- Cu: heat capacity (experimental) 24.15 J/(mol K)
- ZnSb (mean over 17-100 C, 290 to 373 K): heat capacity (experimental) 52.4 J/(mol K)
- S (α (rhombic), 298 K): heat capacity (experimental) 22.64 J/(mol K)
- AlAs (F-43m): heat capacity (experimental) 46 J/(mol K)
- TaF5 (298 K): heat capacity (experimental) 130.46 J/(mol K)
- Si3N4 (ceramic): heat capacity (experimental) 96.6 J/(mol K)
- Ce2(SO4)3 (monoclinic, 298 K): heat capacity (experimental) 281 J/(mol K)
- CuI (F-43m, sphalerite): heat capacity (experimental) 52.6 J/(mol K)
- ScF3: heat capacity (experimental) 84.8 J/(mol K)
- Pb (293 K): heat capacity (experimental) 26.46 J/(mol K)
- S (monoclinic, 298 K): heat capacity (experimental) 23.6 J/(mol K)
- Lu2O3 (298.15 K): heat capacity (experimental) 101.76 J/(mol K)